Laboratory data

In the laboratory, Cu (Fm-3m, fcc, bulk waves) shows a longitudinal speed of sound of 4760 m/s. In the laboratory, CaSO4(H2O)2 (C2/c, gypsum, average velocity for the mineral) shows a longitudinal speed of sound of 5200 m/s. According to lab measurements, Al (from measured elastic properties) has a longitudinal speed of sound of 6260 m/s. In the laboratory, LiNbO3 shows a longitudinal speed of sound of 6570 m/s. In the laboratory, Zn3As2 (polycrystal) shows a longitudinal speed of sound of 4380 m/s. In the laboratory, ZnO (film) shows a longitudinal speed of sound of 6080 m/s. According to lab measurements, MgAl2O4 (Fd-3m, polycrystal, spinel) has a longitudinal speed of sound of 9730 m/s. In the laboratory, Au (along [110]) shows a longitudinal speed of sound of 3380 m/s. According to lab measurements, Zn3As2 (polycrystal) has a longitudinal speed of sound of 4080 m/s. In the laboratory, Ni (typical value) shows a longitudinal speed of sound of 5600 m/s. According to lab measurements, MgAl2O4 (spinel, along [100]) has a longitudinal speed of sound of 8800 m/s. According to lab measurements, ZnO (P63mc, film, wurtzite) has a longitudinal speed of sound of 6350 m/s. In the laboratory, CaCO3 (calcite, average for the mineral) shows a longitudinal speed of sound of 6600 m/s. According to lab measurements, Pb (rolled, 298 K) has a longitudinal speed of sound of 1960 m/s. In the laboratory, BN (F-43m, zinc blende, average calculated from measured elastic moduli) shows a longitudinal speed of sound of 16400 m/s. According to lab measurements, Zn4Si2O7(OH)2(H2O) (hemimorphite, near a-c plane; along = direction cosines, along [-0.576,0.022,-0.817], 298 K) has a longitudinal speed of sound of 5770 m/s. According to lab measurements, Y has a longitudinal speed of sound of 4280 m/s. In the laboratory, Tl (P63/mmc, hcp) shows a longitudinal speed of sound of 1630 m/s. According to lab measurements, Zn4Si2O7(OH)2(H2O) (hemimorphite, near a-b plane; along = direction cosines, along [-0.462,-0.886,0.031], 298 K) has a longitudinal speed of sound of 6290 m/s. In the laboratory, Eu2O3 (from Debye sound velocity with bulk modulus 147 GPa and density 7.42 g/cm3) shows a longitudinal speed of sound of 5180 m/s. According to lab measurements, Au (along [100]) has a longitudinal speed of sound of 3210 m/s. According to lab measurements, H2O (ice, approximate value) has a longitudinal speed of sound of 3990 m/s. According to lab measurements, Ni (unmagnetised, hard, 293 K) has a longitudinal speed of sound of 5810 m/s. According to lab measurements, Al2O3 (typical value) has a longitudinal speed of sound of 9900 m/s. According to lab measurements, Ba8Ga16Ge30 (clathrate, 298 K) has a longitudinal speed of sound of 4500 m/s. According to lab measurements, W (annealed, 298 K) has a longitudinal speed of sound of 5180 m/s. According to lab measurements, Nb4AlC3 (413 MAX phase, average, parallel to basal planes, in the basal plane) has a longitudinal speed of sound of 7770 m/s. In the laboratory, SiO2 (quartz, X-cut, constant field, along a) shows a longitudinal speed of sound of 5650 m/s. In the laboratory, C (Fd-3m, diamond, natural diamond) shows a longitudinal speed of sound of 18000 m/s. According to lab measurements, Si3N4 (ceramic) has a longitudinal speed of sound of 10600 m/s. In the laboratory, Al shows a longitudinal speed of sound of 6390 m/s. In the laboratory, NaCN (Fm-3m, cubic, NaCl type (NaCN I), along [111], 413 K) shows a longitudinal speed of sound of 3470 m/s.